Experiments find that BiMnO3 has a ferroelectric Curie temperature of 773 K.
Experiment gives YMnO3 (P63cm, hexagonal P63cm, approximate, onset of ferroelectricity) a ferroelectric Curie temperature of 1270 K.
Experiments find that GeTe (rocksalt to rhombohedral transition) has a ferroelectric Curie temperature of 650 K.
Experiment gives Co3B7O13Cl (boracite, cubic -43m to orthorhombic mm2 transition) a ferroelectric Curie temperature of 623 K.
Experiment gives SnTe (low carrier concentration limit; rock-salt to rhombohedral) a ferroelectric Curie temperature of 98 K.
Experiments find that KNbO3 has a ferroelectric Curie temperature of 701 K.
Experiments find that K0.95Li0.05Ta0.4Nb0.6O3 has a ferroelectric Curie temperature of 438 K.